Reported measurements

formula & method & resistivity [μΩ cm] \\
\hline
Mo (drawn, 293 K) & experiment & 5.7 \\
W (bulk) & experiment & 5.4 \\
Ru (P63/mmc, close-packed hexagonal) & experiment & 6.7 \\
Au (300 K) & experiment & 2.3 \\
Mo0.744Re0.256 (1173 K) & experiment & 55 \\
Ag (listed as dc conductivity, 298 K) & experiment & 1.6 \\
Cu2SnTe3 (conductivity, metallic, 298 K) & experiment & 77 \\
In (273 K) & experiment & 8.5 \\
Al65Cu20Ru15 (icosahedral quasicrystal, 300 K) & experiment & 3980 \\
Pb (printed as electrical conductivity, 293 K) & experiment & 21 \\
Na (ideally pure, 150 K) & experiment & 2 \\
Na0.314Pb0.686 (β, 373 K) & experiment & 110 \\
Co0.23Fe0.77 (approximate composition, typical value) & experiment & 16 \\
Nd1.83Ce0.17CuO4 (in the basal plane, 100 K) & experiment & 275 \\
Pt (printed as conductivity) & experiment & 11 \\
Y2C3 & experiment & 450 \\
Fe (commercially pure iron, 298 K) & experiment & 10 \\
Nb (293 K) & experiment & 14 \\
Fe0.562Ni0.438 (45 wt% Ni) & experiment & 40 \\
Al (ideal resistivity, 295 K) & experiment & 2.7 \\
Cu0.9695Pd0.0305 (273 K) & experiment & 4.2 \\
Mn1.80Co0.20Sb (P4/nmm, Mn2Sb type, tetragonal, ferrimagnetic state, at exchange inversion transition) & experiment & 180 \\
Au0.9Pt0.1 (electrical conductivity) & experiment & 12 \\
Ga (along a, 298 K) & experiment & 17 \\
Cu0.938Pd0.062 (273 K) & experiment & 6.9 \\
Hf (300 K) & experiment & 34 \\
Mn (β, conductivity) & experiment & 91 \\
Ag (static conductivity) & experiment & 1.5 \\
Li0.514Cd0.486 (printed value is electrical conductivity, 423 K) & experiment & 14 \\
Mn (P4132, β) & experiment & 90 \\
Cd (293 K) & experiment & 7.4 \\
Pd (polycrystal, 573.2 K) & experiment & 21 \\